{"formula": "FeS (P4/nmm, powder, mackinawite)", "source": "measured", "unit cell": "a = 3.674 Å, c = 5.033 Å"}
{"formula": "Ta3As (P42/n, Ti3P type)", "source": "measured", "unit cell": "a = 10.301 Å, c = 5.11 Å"}
{"formula": "Ni5P4 (P63mc, Ni5P4 type)", "source": "measured", "unit cell": "a = 6.801 Å"}
{"formula": "K0.6TaSe2 (K content approximate)", "source": "measured", "unit cell": "a = 3.463 Å"}